compound	static permittivity (measured)
CdS (clamped, hexagonal 6mm, along c)	9.25
BeO (ceramic, at 145 GHz, 298 K)	6.7
CaSO4(H2O)2 (gypsum)	6.8
LiTaO3 (constant stress, along c)	43
Bi3.5Nd0.5Ti3O12 (ceramic)	132
Li2B4O7 (clamped (constant strain), at 50 MHz, along a, 298 K)	8.91
GaAs	13.08
SiO2 (quartz, along c)	4.634
Bi0.4633Na0.39K0.0733Ba0.0733TiO3 (ceramic, poled, free (constant stress), eps33)	883
CaTa2O6 (ceramic, at microwave frequency)	21.2
LiH3(SeO3)2 (tensor component eps33, along c, 298 K)	46
Bi1.5ZnTa1.5O7 (ceramic, cubic, microwave frequency)	64